Reported measurements

## YbS
Lab-measured results
cohesive energy: 199.4 kcal/mol

## Fe (bcc, heat of sublimation)
Lab-measured results
cohesive energy: 100 kcal/mol

## Au (heat of sublimation, approximate)
Lab-measured results
cohesive energy: 92 kcal/mol

## BaF2 (Fm-3m, fluorite)
Lab-measured results
cohesive energy: 366.7 kcal/mol

## Na (latent heat of vaporization)
Lab-measured results
cohesive energy: 26.2 kcal/mol

## Cu (heat of sublimation at room temperature, 298 K)
Lab-measured results
cohesive energy: 81.2 kcal/mol

## K (heat of evaporation of the metal to atoms, as used in Born-Haber cycle)
Lab-measured results
cohesive energy: 21.51 kcal/mol

## Re (heat of sublimation to free atoms, 298 K)
Lab-measured results
cohesive energy: 189 kcal/mol

## Mg (heat of sublimation, approximate)
Lab-measured results
cohesive energy: 36 kcal/mol

## Be (heat of sublimation at melting point)
Lab-measured results
cohesive energy: 75.3 kcal/mol

## Rb (heat of atomization at 300 K, 300 K)
Lab-measured results
cohesive energy: 20 kcal/mol

## Ta (enthalpy of formation of gaseous atoms, 298 K)
Lab-measured results
cohesive energy: 185 kcal/mol

## Ag (sublimation enthalpy to monatomic gas at 298 K, 298 K)
Lab-measured results
cohesive energy: 68.4 kcal/mol

## Zr (enthalpy of formation of gaseous atoms at 298 K, 298 K)
Lab-measured results
cohesive energy: 145.5 kcal/mol

## Tl (heat of atomization at 298 K, 298 K)
Lab-measured results
cohesive energy: 43 kcal/mol

## Ta (sublimation enthalpy to monatomic gas at 298 K, 298 K)
Lab-measured results
cohesive energy: 186.8 kcal/mol

## Pd (Fm-3m, fcc, heat of sublimation)
Lab-measured results
cohesive energy: 91 kcal/mol

## Tb (atomization enthalpy at 298 K, 298 K)
Lab-measured results
cohesive energy: 92.9 kcal/mol

## Mg (heat of vaporization to atoms)
Lab-measured results
cohesive energy: 35.9 kcal/mol

## Ta (enthalpy of atomization at 300 K, 300 K)
Lab-measured results
cohesive energy: 187 kcal/mol

## Rh (enthalpy of atomization at 298 K, 298 K)
Lab-measured results
cohesive energy: 133 kcal/mol

## Co (P63/mmc, hcp, heat of sublimation)
Lab-measured results
cohesive energy: 102 kcal/mol

## Sm (enthalpy of vaporization of the solid at 298 K, 298 K)
Lab-measured results
cohesive energy: 49.4 kcal/mol

## Co (enthalpy of atomisation at 298 K, not 0 K, 298 K)
Lab-measured results
cohesive energy: 105 kcal/mol

## V (enthalpy of formation of gaseous atoms at 298 K, 298 K)
Lab-measured results
cohesive energy: 123 kcal/mol

## In (heat of sublimation, 298 K)
Lab-measured results
cohesive energy: 58.2 kcal/mol

## Ca (sublimation energy converted to 0 K, 0 K)
Lab-measured results
cohesive energy: 39.2 kcal/mol

## Pb (standard enthalpy of formation of gaseous atoms)
Lab-measured results
cohesive energy: 46.8 kcal/mol

## Al (sublimation enthalpy to monatomic gas at 298 K, 298 K)
Lab-measured results
cohesive energy: 77.5 kcal/mol

## C (graphite, heat of sublimation to atoms at 0 K, 0 K)
Lab-measured results
cohesive energy: 169.58 kcal/mol

## Fe (sublimation energy to atomic vapour)
Lab-measured results
cohesive energy: 96.68 kcal/mol

## La (heat of sublimation to monatomic gas at 298 K, 298 K)
Lab-measured results
cohesive energy: 103.1 kcal/mol